{"formula": "Bi2Sr2CaCu2O8 (Bi2212)", "source": "measured", "superconducting temperature [K]": 90}
{"formula": "Y7Ba11Cu18O38 (Pmm2, maximum Tc, oxygen content 38-δ)", "source": "measured", "superconducting temperature [K]": 91}
{"formula": "Ti0.015V0.985 (β, homogenized near the melting point)", "source": "measured", "superconducting temperature [K]": 5.4}
{"formula": "Nb3Al (Pm-3n, A15, annealed)", "source": "measured", "superconducting temperature [K]": 19}
{"formula": "PbMo6S8", "source": "measured", "superconducting temperature [K]": 14}
{"formula": "TlMo6Se8 (Chevrel phase)", "source": "measured", "superconducting temperature [K]": 12}
{"formula": "Tl0.8LaSrCu1.2O5 (P4/mmm, ceramic, TlBa2CuO5 type, onset, nominal composition)", "source": "measured", "superconducting temperature [K]": 42}
{"formula": "YBa5Cu6O13 (maximum Tc, oxygen content 13-δ)", "source": "measured", "superconducting temperature [K]": 85}
{"formula": "Bi2Sr2CaCu2O8 (Bi-2212, highest reported, nominal oxygen content)", "source": "measured", "superconducting temperature [K]": 90}
{"formula": "YBa2Cu3O6.51", "source": "measured", "superconducting temperature [K]": 45}
{"formula": "KHgC8 (stage 2)", "source": "measured", "superconducting temperature [K]": 1.9}
{"formula": "Ti (P63/mmc, α)", "source": "measured", "superconducting temperature [K]": 0.45}
{"formula": "Hg0.75W0.25Ba2CuO4 (1201, midpoint, as-synthesised)", "source": "measured", "superconducting temperature [K]": 37}
{"formula": "Ta55Rh45 (amorphous, onset, metallic glass)", "source": "measured", "superconducting temperature [K]": 3.2}
{"formula": "Nb3.2Ge0.8 (Pm-3n, A15, Nb-rich, off-stoichiometric)", "source": "measured", "superconducting temperature [K]": 17}
{"formula": "BaPt2Sb2 (polycrystal, monoclinic variant of CaBe2Ge2 type)", "source": "measured", "superconducting temperature [K]": 1.8}
{"formula": "HgBa2CuO4 (powder, Hg-1201, oxygen excess delta)", "source": "measured", "superconducting temperature [K]": 93}
{"formula": "Mg2Al3 (R3m, β')", "source": "measured", "superconducting temperature [K]": 0.87}
{"formula": "La1.5Nd0.4Sr0.1CuO4", "source": "measured", "superconducting temperature [K]": 10}
{"formula": "PbZr3", "source": "measured", "superconducting temperature [K]": 0.76}
{"formula": "(La0.925Ca0.075)2CuO4", "source": "measured", "superconducting temperature [K]": 20}
{"formula": "Pa (very-high-purity Van Arkel metal)", "source": "measured", "superconducting temperature [K]": 0.42}
{"formula": "Sm2.75C60", "source": "measured", "superconducting temperature [K]": 8}
{"formula": "Ti75Nb24Ta1 (polycrystal, nominal composition, cast and homogenized)", "source": "measured", "superconducting temperature [K]": 7.4}